Mo₆S₈ is metallic, so its band gap is 0 eV.

What is the band gap of CsLaGeS₄? It is around 3.6 eV.